Researchers measured Cu(NH3)2(SCN)2 (Pnma) and found that its density is 1.87 g/cm³.
Researchers measured (NH4)2SO4 (298 K) and found that its density is 1.8 g/cm³.